composition & method & melting point [K] \\
\hline
Cu (polycrystal, 99.9% plus commercial purity, annealed) & experiment & 1355 \\
CdGeAs2 (I-42d, chalcopyrite) & experiment & 938 \\